compound, source, density [g/cm³]
"Mn3Al2Si3O12 (spessartite, specific gravity, natural mineral, 298 K)", measured, 4.19
Y3Al2, measured, 4.101
Cu3(SO3)2(H2O)2, measured, 3.57
"CuSbS2 (Pnma, chalcostibite)", measured, 4.95
Fe9S11 (smythite), measured, 4.06
"FeSbS (P21/c, gudmundite)", measured, 6.72
"Ba3PbBi6Se13 (monoclinic, X-ray density from cell, 168 K)", measured, 7.081
"Mg2SiO4 (Fd-3m, ringwoodite (γ, spinel))", measured, 3.55
ScBe5, measured, 2.381
Dy (293 K), measured, 8.44
Co2Al5, measured, 4.329
Al(PO3)3 (monoclinic), measured, 2.9
UBe13 (299 K), measured, 4.42
"CaMg(CO3)2 (R-3, dolomite, 298 K)", measured, 2.872
"Mn7(SiO4)3(OH)2 (leucophoenicite, monoclinic)", measured, 3.85
KIO4 (tetragonal), measured, 3.618
Eu (given as specific gravity), measured, 5.283
Na2S(H2O)9 (tetragonal), measured, 1.43
NpCl3 (298 K), measured, 5.6
"Ni3S4 (Fd-3m, polydymite)", measured, 4.81
MnCa6(Be2OOH)2(Si3O10)2 (harstigite), measured, 3.16
BaCrO4 (orthorhombic), measured, 4.49
BeI2 (298 K), measured, 4.3
NaAl(SO4)2(H2O)12 (soda alum), measured, 1.67
Ta2Si, measured, 13.554
"Fe (pure iron, 298 K)", measured, 7.86
"NaH3(SeO3)2 (P21/c, directly measured density, 298 K)", measured, 3.2
"FeAs2 (Pnnm, loellingite, 298 K)", measured, 7.47
"Ce3InS6 (La3InS6 type, directly measured density)", measured, 5.18
Cs2Pd(CN)4(H2O) (hexagonal), measured, 3.12
MnSiO3 (rhodonite), measured, 3.5
Tb (293 K), measured, 8.214